compound, source, piezoelectric coefficient e11 [C/m²]
"SiO2 (α-quartz, left-handed quartz, 293 K)", measured, 0.17